Experimental results

Task: give the experimental result for Si (atomisation enthalpy from standard state).
Answer: cohesive energy 450 kJ/mol

Task: give the experimental result for Cs (standard sublimation enthalpy at 298 K, 298 K).
Answer: cohesive energy 78.7 kJ/mol